Laboratory data

In the laboratory, BaCl2 (α) shows a density of 3.86 g/cm³.

In the laboratory, Cu2GeSe3 (tetragonal, experimental, not X-ray) shows a density of 5.57 g/cm³.

According to lab measurements, LaC2 (I4/mmm, C11 type, tetragonal) has a density of 5.3 g/cm³.

According to lab measurements, I2Sb2F11 (X-ray density) has a density of 3.92 g/cm³.

According to lab measurements, Al (cubic, 298 K) has a density of 2.697 g/cm³.

According to lab measurements, Pb3(CO3)2(OH)2 (288 to 293 K) has a density of 6.7 g/cm³.

In the laboratory, B6Si (specific gravity) shows a density of 2.47 g/cm³.

According to lab measurements, Br2 (solid) has a density of 4.1 g/cm³.

In the laboratory, Co3S4 (Fd-3m, spinel) shows a density of 4.86 g/cm³.

According to lab measurements, BiOCl (bismoclite) has a density of 7.5 g/cm³.

In the laboratory, PtS shows a density of 10.1 g/cm³.

According to lab measurements, Mo2C (P63/mmc) has a density of 8.9 g/cm³.

In the laboratory, V2O2(OH)3 (haggite) shows a density of 3.53 g/cm³.

According to lab measurements, Rb6HgS4 (hexagonal) has a density of 3.8 g/cm³.

In the laboratory, NaNO3 (printed as specific gravity, 293 K) shows a density of 2.3 g/cm³.

In the laboratory, V2N (hexagonal, theoretical density) shows a density of 5.99 g/cm³.

In the laboratory, PCl6I (P-421m, tetragonal, X-ray density from lattice constants) shows a density of 2.53 g/cm³.

In the laboratory, ReO2 (orthorhombic) shows a density of 11.4 g/cm³.

In the laboratory, B10H16 (solid, 298 K) shows a density of 0.84 g/cm³.

According to lab measurements, PbO (massicot) has a density of 9.64 g/cm³.

According to lab measurements, NbSi2 (hexagonal, 298 K) has a density of 5.7 g/cm³.

According to lab measurements, SnI4 (cubic, 273 K) has a density of 4.473 g/cm³.

In the laboratory, Ga (at STP) shows a density of 5.91 g/cm³.

According to lab measurements, Na9Sb(Ge2Se6)2 (monoclinic, calculated from X-ray cell) has a density of 3.992 g/cm³.

In the laboratory, TlIO3 (perovskite type) shows a density of 6.865 g/cm³.

According to lab measurements, K2PtCl4 (P4/mmm) has a density of 3.305 g/cm³.

In the laboratory, ZnS (Ag-doped scintillator) shows a density of 4.09 g/cm³.

According to lab measurements, Nd4(GeS4)3 (trigonal) has a density of 4.606 g/cm³.

In the laboratory, OsS2 shows a density of 9.47 g/cm³.

In the laboratory, Mo (fiber or wire, from specific gravity) shows a density of 10.2 g/cm³.

According to lab measurements, Bi (from specific gravity) has a density of 9.8 g/cm³.

In the laboratory, NH4F (solid, 298 K) shows a density of 1 g/cm³.